Experimental results

composition, source, Pockels coefficient [pm/V]
"NH4H2PO4 (at 550 nm, r63, unclamped (DC voltage))", experimental, 8.4
"LiIO3 (at 633 nm, α, r33, unclamped)", experimental, 4.2
"Ag3AsS3 (at 633 nm, proustite, r51, unclamped)", experimental, 3.4
"SiO2 (at 633 nm, quartz, r11, clamped (high frequency))", experimental, 0.29
"ZnSe (at 633 nm, cubic, r41, clamped)", experimental, 2
"BaTiO3 (at 633 nm, tetragonal 4mm, r13, clamped (high frequency))", experimental, 8
"LiNbO3 (at 500 nm, r42 = r51)", experimental, 30
"GaAs (F-43m, at 1064 nm, zincblende, r41, clamped, from unclamped value and measured elastooptic p44, high-resistivity Cr-doped)", experimental, -1.33
"KNbO3 (at 633 nm, orthorhombic, r13, unclamped)", experimental, 28
"GaAs (F-43m, at 10600 nm, zincblende, r41, unclamped, printed without sign)", experimental, 1.3
"LiNbO3 (at 633 nm, trigonal 3m, r51, clamped)", experimental, 28
"LiNbO3 (at 632.8 nm, r13)", experimental, 10.9